Laboratory data

Au0.97Al0.03 (polycrystal, for Al, 550 to 1150 K) | experimental | activation energy of diffusion 124 kJ/mol
V0.995Zr0.005 (polycrystal, for Zr, 1578 to 1888 K) | experimental | activation energy of diffusion 373 kJ/mol
SiO2 (β-quartz, tritiated water vapour at 0.061 MPa, concentration-dependent D, for H2O, along c, 993 to 1123 K) | experimental | activation energy of diffusion 100 kJ/mol
In (for Au, 298 to 413 K) | experimental | activation energy of diffusion 28 kJ/mol
TaC0.975 (for W, 2403 to 2573 K) | experimental | activation energy of diffusion 395 kJ/mol
Ti (β, chemical interdiffusion, for Mo, 1483 to 1873 K) | experimental | activation energy of diffusion 197 kJ/mol
CdO (for O, 903 to 1123 K) | experimental | activation energy of diffusion 386 kJ/mol
Al2O3 (extrinsic, undoped crystal with Si impurity, for Cr, 1573 to 1873 K) | experimental | activation energy of diffusion 306 kJ/mol
Ti0.88Al0.12 (β, interdiffusion, for Al, 1256 to 1523 K) | experimental | activation energy of diffusion 107 kJ/mol
CaF2 (Fm-3m, fluorite, 4He, natural sample, for He) | experimental | activation energy of diffusion 128 kJ/mol
CaO (for Ca, 1273 to 1673 K) | experimental | activation energy of diffusion 145 kJ/mol
SiO2 (amorphous, vitreous silica, molecular diffusion, D = D'T exp(-Q/RT), for N2) | experimental | activation energy of diffusion 110 kJ/mol
Al0.42Co0.58 (polycrystal, for Co, 1273 to 1473 K) | experimental | activation energy of diffusion 356 kJ/mol
Fe3Al (A2/B2, approximate composition, for Cr) | experimental | activation energy of diffusion 233 kJ/mol
Ge (intrinsic, for Ge, 822 to 1164 K) | experimental | activation energy of diffusion 303 kJ/mol
Au (fcc, divacancy term of two-exponential fit, for Au) | experimental | activation energy of diffusion 229 kJ/mol
Al (for Zn, 613 to 913 K) | experimental | activation energy of diffusion 121 kJ/mol
Y2O3 (nominally dry, for O) | experimental | activation energy of diffusion 139 kJ/mol
Pb (for Pd, 470 to 590 K) | experimental | activation energy of diffusion 35 kJ/mol
NbO2 (P42/mnm, rutile, representative literature value, for O) | experimental | activation energy of diffusion 200 kJ/mol
Ta (for C, 463 to 2953 K) | experimental | activation energy of diffusion 162 kJ/mol
Zr0.9Al0.1 (interdiffusion, for Al, 1373 to 1573 K) | experimental | activation energy of diffusion 179 kJ/mol
V (for V, 1915 to 2115 K) | experimental | activation energy of diffusion 409 kJ/mol
Ti (polycrystal, β, first term (Q1) of two-exponential fit, for Mn, 1203 to 1923 K) | experimental | activation energy of diffusion 243 kJ/mol
Ni (for H, 297 to 1393 K) | experimental | activation energy of diffusion 40 kJ/mol
V (for V, 1153 to 1633 K) | experimental | activation energy of diffusion 308 kJ/mol
Au0.21Cu0.79 (interdiffusion, for Cu, 659 to 827 K) | experimental | activation energy of diffusion 191 kJ/mol
NaCl (for Ni) | experimental | activation energy of diffusion 126 kJ/mol
Ti (polycrystal, β, first term (Q1) of two-exponential fit, for Co, 1183 to 1923 K) | experimental | activation energy of diffusion 220 kJ/mol
Mo0.8Nb0.2 (chemical interdiffusion, for Mo, 1673 to 2648 K) | experimental | activation energy of diffusion 345 kJ/mol
NiO (for Ni) | experimental | activation energy of diffusion 245 kJ/mol
Cd (for Ag, along c, 473 to 583 K) | experimental | activation energy of diffusion 103 kJ/mol